{"formula": "BaSO4 (at 589 nm, baryte, greatest principal value)", "source": "measured", "refractive index": 1.647}
{"formula": "TiO2 (P42/mnm, film, at 600 nm, rutile, approximate)", "source": "measured", "refractive index": 2.6}
{"formula": "MgAl2O4 (ceramic, cubic spinel)", "source": "measured", "refractive index": 1.72}
{"formula": "BaB2O4 (at 404.66 nm, along c)", "source": "measured", "refractive index": 1.568}